According to lab measurements, KNO3 has a density of 2.105 g/cm³.
In the laboratory, MnB (Pnma, orthorhombic) shows a density of 6.45 g/cm³.
In the laboratory, ScB2 (P6/mmm, AlB2 type, calculated from lattice constants) shows a density of 3.665 g/cm³.
According to lab measurements, Ca3Si2O7 (Ima2, kilchoanite, from X-ray cell) has a density of 3.002 g/cm³.
In the laboratory, Y1.34Gd0.6Eu0.06O3 (ceramic, Pr-doped) shows a density of 5.92 g/cm³.
According to lab measurements, CaHAsO4 (P-1, weilite, calculated from X-ray cell) has a density of 3.45 g/cm³.
In the laboratory, SiO2 (amorphous, transparent silica glass) shows a density of 2.203 g/cm³.
According to lab measurements, Pb5SeO7 (orthorhombic, directly measured) has a density of 8.03 g/cm³.
In the laboratory, CeO2 (cubic) shows a density of 7.3 g/cm³.
In the laboratory, LuRh1.2Sn4 (phase II, pseudotetragonal, 298 K) shows a density of 9.6 g/cm³.
According to lab measurements, Pb5S2I6 (monoclinic, calculated from X-ray cell) has a density of 6.79 g/cm³.
According to lab measurements, Cu (native mineral) has a density of 8.9 g/cm³.
According to lab measurements, Ca2B6O11(H2O)5 (colemanite) has a density of 2.3 g/cm³.
In the laboratory, Ca2AsO4Cl (Pbcm, spodiosite) shows a density of 3.4 g/cm³.
According to lab measurements, LaB4 (P4/mbm, UB4 type) has a density of 5.396 g/cm³.
According to lab measurements, Mo (fibre, given as relative density) has a density of 10.2 g/cm³.